Laboratory data

According to lab measurements, GeO2 (P42/mnm, rutile) has a melting point of 1348 K.

In the laboratory, UO2 shows a melting point of 3150 K.

In the laboratory, AlP (F-43m, zincblende) shows a melting point of 2800 K.

In the laboratory, AgInSe2 shows a melting point of 1055 K.

According to lab measurements, Al2O3 (ceramic) has a melting point of 2294 K.

In the laboratory, Fe shows a melting point of 1810 K.

In the laboratory, Pb2Li(PO3)5 (long-chain polyphosphate) shows a melting point of 893 K.

In the laboratory, GdAlO3 (perovskite) shows a melting point of 2303 K.

According to lab measurements, Dy (Im-3m, β, bcc) has a melting point of 1682 K.

In the laboratory, NH3 (solid, approximate value) shows a melting point of 195.5 K.

According to lab measurements, H2 (hexagonal) has a melting point of 14 K.

According to lab measurements, SiCl4 (cubic) has a melting point of 204.4 K.

In the laboratory, Sb2O3 (B (high-temperature solid)) shows a melting point of 929 K.

According to lab measurements, Pt (polycrystal, 99.8% purity) has a melting point of 2043 K.

In the laboratory, OsO4 shows a melting point of 313.3 K.

In the laboratory, CaCl2(H2O)6 shows a melting point of 303.4 K.

In the laboratory, UN shows a melting point of 3125 K.

According to lab measurements, Ag3AsS3 has a melting point of 763 K.

According to lab measurements, PdTe has a melting point of 993 K.

In the laboratory, Se (monoclinic, metastable form) shows a melting point of 413 K.

According to lab measurements, PuF3 has a melting point of 1699 K.

In the laboratory, MgO (cubic) shows a melting point of 3100 K.

In the laboratory, Rb (Im-3m, bcc) shows a melting point of 312.2 K.

In the laboratory, Na2Ti3O7 (incongruent) shows a melting point of 1401 K.

According to lab measurements, Cr2O3 has a melting point of 2541 K.

According to lab measurements, H2O (ice I, triple point, at 4.58 Torr) has a melting point of 273.16 K.

According to lab measurements, TlSe (I4/mcm, tetragonal) has a melting point of 623 K.

According to lab measurements, K3Sb has a melting point of 1085 K.

In the laboratory, VO (Fm-3m, NaCl type) shows a melting point of 2063 K.

According to lab measurements, KNO2 has a melting point of 714.15 K.

In the laboratory, YCu (Pm-3m, B2) shows a melting point of 1220 K.

In the laboratory, Eu shows a melting point of 1100 K.